Band gap
- LiB3O5: 7.78 eV
- SrO: 5.8 eV